Values from experiment

Researchers measured Fe (for Co, 1073 to 1172 K) and found that its diffusion prefactor D0 is 1.83 cm²/s.
Researchers measured U (P42/mnm, polycrystal, β, for Co, 965 to 1036 K) and found that its diffusion prefactor D0 is 0.015 cm²/s.
When KI (for Cl, 773 to 923 K) is measured, the diffusion prefactor D0 is 0.0015 cm²/s.
When SiO2 (quartz, for Ti, along c) is measured, the diffusion prefactor D0 is 0.0007 cm²/s.
When Fe (γ, for C, 1123 to 1578 K) is measured, the diffusion prefactor D0 is 0.23 cm²/s.
When Ti (β, low-temperature term of two-exponential fit, for Ti, 1170 to 1800 K) is measured, the diffusion prefactor D0 is 0.0002 cm²/s.
When Mg2SiO4 (forsterite, Fe-Mg interdiffusion, high-temperature regime, for Fe, along a, 1398 to 1473 K) is measured, the diffusion prefactor D0 is 0.13 cm²/s.
Researchers measured Ti (polycrystal, β, for P, 1223 to 1873 K) and found that its diffusion prefactor D0 is 0.00362 cm²/s.